By experiment, one obtains for Na2SO4(H2O)10 a heat capacity of 575 J/(mol K).
Measurements on Gd (298.15 K) yield a heat capacity of 37 J/(mol K).
By experiment, one obtains for Ni (273 K) a heat capacity of 25 J/(mol K).
Measurements on As (rhombohedral, 293 K) yield a heat capacity of 25 J/(mol K).
By experiment, one obtains for NH4Br (Pm-3m, CsCl type, 298 K) a heat capacity of 96 J/(mol K).
By experiment, one obtains for Ni0.2Zn0.8Fe2O4 (annealed at 1200 C, 297.66 K) a heat capacity of 145 J/(mol K).
By experiment, one obtains for BaCl2(H2O)2 (298 K) a heat capacity of 155 J/(mol K).
By experiment, one obtains for Si3N4 (P31c, α) a heat capacity of 98 J/(mol K).
Measurements on Te (rhombohedral, 300 K) yield a heat capacity of 26 J/(mol K).
By experiment, one obtains for C (film, graphite, approximate, graphitized polyimide film, 298 K) a heat capacity of 8.5 J/(mol K).
By experiment, one obtains for NaCl (298 K) a heat capacity of 51 J/(mol K).
Measurements on LiF (at 273 or 293 K) yield a heat capacity of 42 J/(mol K).